compound, source, work function [eV]
W ((110) face), measured, 5.17
In, measured, 4
W ((112) face), measured, 4.66
CrSi2 (1400 K), measured, 3.55